Q: What linear thermal expansion coefficient has been measured for CsBSi5O12 (powder, CAS zeolite type, orthorhombic, along c)?
A: 20 10⁻⁶/K.

Task: give the experimental result for K.
Answer: linear thermal expansion coefficient 83 10⁻⁶/K